## Au (4f7/2, Mg K-alpha source, for Au)
Measured results
core-level binding energy: 84 eV

## Ir (4f7/2, for Ir)
Measured results
core-level binding energy: 61 eV

## CuCl (2p3/2, for Cu)
Measured results
core-level binding energy: 932.4 eV

## Tl (5p3/2, for Tl)
Measured results
core-level binding energy: 76 eV

## Pb (5p1/2, for Pb)
Measured results
core-level binding energy: 104 eV

## Zr0.65Ti0.35O2 (amorphous, film, 2p3/2, for Ti)
Measured results
core-level binding energy: 457 eV

## Ga (3d, unresolved doublet, for Ga)
Measured results
core-level binding energy: 18.34 eV

## Be (1s, for Be)
Measured results
core-level binding energy: 111.6 eV